Reported measurements

Si (n-type, resistivity 4.0e-5 ohm m, 300 K) by measurement -> thermal conductivity 144.6 W/(m K)
GaP (300 K) by measurement -> thermal conductivity 75.2 W/(m K)
SrTi0.88Nb0.12O3 (film, total, cross-plane, 300 nm thick PLD film, 300 K) by measurement -> thermal conductivity 3.1 W/(m K)
Al2O3 (ceramic, alpha, 293 K) by measurement -> thermal conductivity 36 W/(m K)
Co0.79Fe0.105Ni0.105Sb3 (skutterudite, lattice part) by measurement -> thermal conductivity 3.5 W/(m K)
Mg0.98Fe0.02SiO3 (enstatite (orthopyroxene)) by measurement -> thermal conductivity 4.393 W/(m K)
Fe by measurement -> thermal conductivity 68.6 W/(m K)
Al70.1Pd21Re8.9 (quasicrystal, microprobe composition, nominal Al71Pd21Re8, 300 K) by measurement -> thermal conductivity 1.3 W/(m K)